Reported measurements

MnSi (P213, B20) was studied experimentally, and its saturation moment per atom equals 0.215 μB.